Q: What refractive index has been measured for KCl (at 4300 nm)?
A: 1.4714.

Task: give the experimental result for NaAlSi3O8 (at 589 nm, albite, natural, Ab 98.4 An 0.4 Or 1.2 mol%, greatest principal value).
Answer: refractive index 1.5387

Q: What refractive index has been measured for Cu (at 1550 nm)?
A: 0.607.

Task: give the experimental result for Be3Al2Si6O18 (at 589 nm, beryl, single value listed).
Answer: refractive index 1.57

Task: give the experimental result for Se (at 1060 nm, trigonal, in the basal plane, 296 K).
Answer: refractive index 2.79

Q: What refractive index has been measured for SiO2 (amorphous, at 589 nm, fused quartz, 293 K)?
A: 1.458.

Task: give the experimental result for Ca3Fe2(SiO4)3 (Ia-3d, at 589 nm, andradite, demantoid, natural gem).
Answer: refractive index 1.89

Task: give the experimental result for Be3Al2Si6O18 (P6/mcc, at 589 nm, beryl (emerald), synthetic emerald, Linde, in the basal plane).
Answer: refractive index 1.574